Laboratory data

- Fe3B7O13Br (powder, boracite, site A, against Rh(57Co) source at 4.2 K, for Fe, 13.2 K): isomer shift (experimental) 1 mm/s
- EuS (151Eu 21.5 keV, against EuF3, for Eu): isomer shift (experimental) -12 mm/s
- Fe7S8 (monoclinic pyrrhotite, six-peak spectrum 3, relative to metallic iron, for Fe, 77 K): isomer shift (experimental) 0.79 mm/s
- Fe2Mo (hexagonal Laves, relative to alpha-Fe, one of two values, for Fe, 298 K): isomer shift (experimental) -0.22 mm/s
- Li2.29Ti2.83Fe0.13O7 (Pnma, ramsdellite, vs alpha-Fe; octahedral Fe(III), 13% subspectrum, for Fe): isomer shift (experimental) 0.37 mm/s
- FeF3(H2O)3 (against metallic iron, for Fe, 298 K): isomer shift (experimental) 0.45 mm/s
- Ca4Al2Fe2O10 (powder, brownmillerite, relative to Fe foil; octahedral Fe3+, paramagnetic doublet, for Fe, 298 K): isomer shift (experimental) 0.37 mm/s
- Fe4(Fe(CN)6)3 (Prussian Blue, relative to iron metal; Fe(II) site, Fe(CN)6; hydrated, for Fe, 78 K): isomer shift (experimental) -0.08 mm/s